What is the band gap of LaCoGe3? It has none, as it is a metal.

Eg(LaMnPO) = 1.0 eV.